Cu₄SnS₄'s forbidden gap is 0.92 eV.

Sn₃Sb₂ is a metal (E_g = 0 eV).